Values from experiment

Measurements on Al2O3 (R-3c, sapphire, c-axis orientation of 60 degrees) yield a Young's modulus of 345 GPa.

Measurements on Mg2SiO4 (polycrystal, orthorhombic, polycrystal average from single-crystal data, 293 K) yield a Young's modulus of 201 GPa.

By experiment, one obtains for Tm (P63/mmc, hcp, 300 K) a Young's modulus of 74 GPa.

Measurements on Hf11Cr11Ti11V11Zr11N45 (Fm-3m, film, NaCl type fcc, deposited at -100 V bias) yield a Young's modulus of 305 GPa.

Measurements on SiC (ceramic, α, injection molded sintered, secant modulus, not corrected for porosity, 1773 K) yield a Young's modulus of 290 GPa.

Measurements on Nd (298 K) yield a Young's modulus of 38.7 GPa.

Measurements on BN (ceramic, hexagonal, hot-pressed, parallel to pressing, 1273 K) yield a Young's modulus of 11.03 GPa.

By experiment, one obtains for Al2O3 (R-3c, polycrystal, α, 298 K) a Young's modulus of 403.9 GPa.

Measurements on Nb (Im-3m, bcc) yield a Young's modulus of 115 GPa.

By experiment, one obtains for Cu (99.9% purity, 293 K) a Young's modulus of 125 GPa.

Measurements on Si3N4 (ceramic, hot pressed, typical grade, 298 K) yield a Young's modulus of 310 GPa.

By experiment, one obtains for W (same in all directions) a Young's modulus of 392 GPa.

By experiment, one obtains for Si3N4 (ceramic, hot-pressed, typical commercial, 3.10 g/cm3, 293 K) a Young's modulus of 300 GPa.

Measurements on SiC (film, RF sputtered, 400 nm thick on Si) yield a Young's modulus of 255 GPa.

By experiment, one obtains for Cr (whisker) a Young's modulus of 245 GPa.

By experiment, one obtains for KAlSi3O8 (orthoclase) a Young's modulus of 63 GPa.

By experiment, one obtains for Ni (whisker, along its length) a Young's modulus of 214 GPa.

Measurements on Zn (hcp, maximum over crystal directions) yield a Young's modulus of 123.5 GPa.

By experiment, one obtains for TiB2 (ceramic, hot-pressed, 99.5% dense) a Young's modulus of 512 GPa.

Measurements on Al (polycrystal, annealed, EC grade (1350) commercial-purity aluminium) yield a Young's modulus of 69 GPa.

Measurements on La55Al15Ni10Cu20 (amorphous, bulk metallic glass) yield a Young's modulus of 43 GPa.

By experiment, one obtains for GeO2 (amorphous, fused germania) a Young's modulus of 43.1 GPa.

By experiment, one obtains for Al2O3 (ceramic, α) a Young's modulus of 370 GPa.

By experiment, one obtains for RbCl (polycrystal, 298 K) a Young's modulus of 19 GPa.

Measurements on SiC (ceramic, hot-pressed with sintering additives) yield a Young's modulus of 451 GPa.

Measurements on Cu0.706Zn0.294 (rolled brass, 70% Cu 30% Zn) yield a Young's modulus of 100 GPa.

By experiment, one obtains for Si3N4 (amorphous, film, LPCVD at 800 C, about 5 at.% H) a Young's modulus of 300 GPa.

Measurements on Ti0.64Nb0.36 (300 K) yield a Young's modulus of 86 GPa.

By experiment, one obtains for W (drawn wire, 0.03 mm) a Young's modulus of 392.27 GPa.

By experiment, one obtains for Al2O3 (ceramic, 99% alumina) a Young's modulus of 331 GPa.

By experiment, one obtains for AlN (reinforcement filament or whisker) a Young's modulus of 345 GPa.

Measurements on Mo3Si yield a Young's modulus of 295 GPa.